Experimental results

compound	cohesive energy (lab-measured) [eV per atom]
Pb (298 K)	2.03
CaO (cubic, atomization enthalpy at 298 K, 298 K)	5.5
Be (heat of atomization)	3.36
Ga (heat of atomization)	2.87
MgO (cubic, 0 K)	5.1879
Si (Fd-3m, diamond, sublimation energy)	4.9
I (standard enthalpy of atomization, not 0 K, 298 K)	1.11
C (Fd-3m, diamond)	7.6
TiC (Fm-3m, rock salt)	7.3
Os (P63/mmc, hcp)	8.17
Sn (0 K)	3.14
Ni (fcc, sublimation energy)	4.45
Bi2O3	3.61
Tm	2.6
CaBr2	3.76
Tc (heat of sublimation at 298 K, 298 K)	6.6